Laboratory data

As measured, NaMnF3 (powder, distorted perovskite) is found to have a unit cell of c = 5.55 Å.
As measured, Pb3SO6 (β, monoclinic) is found to have a unit cell of b = 5.78 Å.
As measured, PbCO3 (aragonite type) is found to have a unit cell of a = 5.17 Å, b = 8.48 Å, c = 6.13 Å.
As measured, ThB6 (cubic) is found to have a unit cell of a = 4.11 Å.
As measured, PbMn0.2Nb0.2Ti0.6O3 (ceramic, tetragonal perovskite) is found to have a unit cell of a = 3.95 Å, c = 4.12 Å.
CaThO3 (perovskite, distorted perovskite, multiple cell) was studied experimentally, and its unit cell equals a = 8.74 Å, b = 8.74 Å, c = 8.74 Å.
LiAl5Si3O10(OH)8 (cookeite (chlorite-Ia)) was studied experimentally, and its unit cell equals a = 5.13 Å, b = 8.93 Å, c = 28.7 Å.
Bi6Ti3Fe2O18 was studied experimentally, and its unit cell equals a = 5.49 Å, b = 5.5 Å.